| formula | refractive index, lab-measured |
|---|---|
| SiO2 (amorphous, at 667.8 nm, vitreous silica, type III silica, 73 K) | 1.455 |
| Te (film, approximate, for 10-15 um infrared) | 5 |
| ZnS (at 1000 nm, uniaxial crystal, in the basal plane) | 2.301 |
| MgAl2O4 (at 500 nm, spinel) | 1.73 |
| AlAsO4 (at 589.6 nm, trigonal) | 1.596 |
| In (film, at 1500 nm, 295 K) | 2.19 |
| CsHo(SO4)2(H2O)4 (P21/c, at 665 nm, greatest principal value) | 1.556 |
| ZnSO4(H2O)7 (at 486.1 nm, goslarite, greatest principal value) | 1.4897 |
| MgO (at 589 nm, periclase, synthetic) | 1.738 |
| As40S45Se15 (amorphous, film, at 632.8 nm, after halogen lamp exposure) | 2.687 |
| NaCaSr3Y(CO3)6(H2O)3 (at 589 nm, donnayite, greatest principal value) | 1.652 |
| NaCl (at 3000 nm) | 1.5245 |
| InSb (F-43m, at 689 nm, zinc blende) | 5.13 |
| PuCl3(H2O)6 (at 589 nm, least principal value) | 1.582 |
| BaF2 (at 9724 nm, 298 K) | 1.4051 |
| AgCl (mid-IR optics) | 2 |
| TiO2 (P42/mnm, at 656 nm, rutile, in the basal plane) | 2.5624 |
| CaB6O10(H2O)5 (at 589 nm, gowerite, greatest principal value) | 1.55 |
| AsSe4 (amorphous, at 7800 nm) | 2.5697 |
| Nd2(SO4)3(H2O)8 (C2/c, at 589 nm, least principal value) | 1.5413 |
| LiNbO3 (in the basal plane) | 2.292 |
| K2Cr2O7 (at 589 nm, least principal value) | 1.715 |
| HgS (at 589 nm, rhombohedral, along c, 298 K) | 3.3072 |
| Pb5(AsO4)3Cl (at 405 nm, mimetite, in the basal plane) | 2.263 |
| LiGaO2 (at 580 nm, middle principal value) | 1.7626 |
| Fe2SiO4 (Pnma, at 589 nm, fayalite, greatest principal value) | 1.879 |
| CdS (at 633 nm, light polarisation listed as parallel, [100] acoustic wave) | 2.44 |
| ZnSO4(H2O)7 (at 656 nm, greatest principal value) | 1.4812 |
| SiO2 (P42/mnm, at 589 nm, stishovite, single value) | 1.799 |
| NaCl (at 10600 nm, 298 K) | 1.5 |
| LiNbO3 (at 633 nm, trigonal, 5 mol% MgO-doped, along c) | 2.1916 |
| (CaO)2(Al2O3)(SiO2)(H2O)8 (at 589 nm, in the basal plane) | 1.512 |